Experimental results

As measured, TlFeCrF6 (Fd-3m, RbNiCrF6 type) is found to have a unit cell of a = 10.3 Å.

Dy2Co7B3 (P6/mmm, 298 K) was studied experimentally, and its unit cell equals a = 5.046 Å.

Ho4Ir7Ge6 (Im-3m, U4Re7Si6 type) was studied experimentally, and its unit cell equals a = 8.311 Å.

As measured, Sr(Ni0.5Re0.5)O3 (tetragonal perovskite) is found to have a unit cell of a = 7.85 Å, c = 7.92 Å.

As measured, NiOOH(H2O)0.51 (γ-NiOOH, rhombohedral, hexagonal axes; contains small amounts of interlayer alkali ions) is found to have a unit cell of a = 2.8 Å, c = 20.65 Å.

CaLa2S4 was studied experimentally, and its unit cell equals a = 8.683 Å.

As measured, Ta2O5 (L (β), orthorhombic, 11-fold superstructure cell) is found to have a unit cell of a = 6.198 Å, b = 40.29 Å, c = 3.888 Å.

As measured, HoMn0.7Cr0.3O3 (orthorhombic GdFeO3 type, high-pressure synthesised phase) is found to have a unit cell of a = 5.26 Å, b = 5.74 Å, c = 7.44 Å.

As measured, Ni48Mn39In10Si3 (Pm-3m, polycrystal, B2, ribbon annealed at 1173 K, 298 K) is found to have a unit cell of a = 2.981 Å.

As measured, SrO (cubic) is found to have a unit cell of a = 5.156 Å.

HfP (P63/mmc, TiAs type, 298 K) was studied experimentally, and its unit cell equals a = 3.65 Å, c = 12.38 Å.

As measured, BaMnO3 (P63/mmc, 2H-BaNiO3 type) is found to have a unit cell of a = 5.699 Å, c = 4.815 Å.